## SrSnF4 (P4/nmm, tetragonal)
Measured results
unit cell: a = 4.17 Å, c = 11.45 Å

## Ca4Si2O6(CO3)(OH)2 (fukalite)
Measured results
unit cell: c = 23.42 Å

## TiS3 (ZrSe3 type)
Measured results
unit cell: a = 4.96 Å, b = 3.4 Å, c = 8.78 Å

## Zr (hexagonal, 298 K)
Measured results
unit cell: a = 3.23 Å, c = 5.15 Å